Values from experiment

Q: What refractive index has been measured for LiAlSiO4 (at 589 nm, α-eucryptite, synthetic, along c)?
A: 1.587.

Task: give the experimental result for SiO2 (P41212, at 589 nm, low-cristobalite, synthetic, mean index, white light, 298 K).
Answer: refractive index 1.487

Task: give the experimental result for K2CuCl4(H2O)2 (at 589 nm, middle principal value).
Answer: refractive index 1.6485

Q: What refractive index has been measured for KI (at 270 nm)?
A: 1.922.

Q: What refractive index has been measured for Y2(SO4)3(H2O)8 (at 589 nm, monoclinic, greatest principal value)?
A: 1.576.

Task: give the experimental result for NiSO4(H2O)7 (P212121, at 589 nm, morenosite, least principal value).
Answer: refractive index 1.47

Task: give the experimental result for SiO2 (amorphous, film, visible range, thermally grown oxide).
Answer: refractive index 1.46

Task: give the experimental result for Ca2Mg5Si8O22(OH)2 (at 589 nm, tremolite, natural gem material, Kenya, greatest principal value).
Answer: refractive index 1.628

Task: give the experimental result for NaMn2Si3O8(OH) (at 589 nm, serandite, natural, about 12% Ca on Mn site, least principal value).
Answer: refractive index 1.68

Task: give the experimental result for NaAlSi3O8 (at 589 nm, albite, middle principal value).
Answer: refractive index 1.53

Q: What refractive index has been measured for K2Fe(SO4)2(H2O)6 (at 486 nm, greatest principal value)?
A: 1.5041.

Task: give the experimental result for CdS (film, at 550 nm).
Answer: refractive index 2.4

Q: What refractive index has been measured for K2Mg(SO4)2(H2O)6 (at 656 nm, middle principal value)?
A: 1.461.

Q: What refractive index has been measured for Al2O3 (film, within transparency range)?
A: 1.62.

Q: What refractive index has been measured for SiO2 (P42/mnm, at 589 nm, stishovite, mean over directions)?
A: 1.815.

Task: give the experimental result for LiGaO2 (at 620 nm, orthorhombic, along c).
Answer: refractive index 1.7589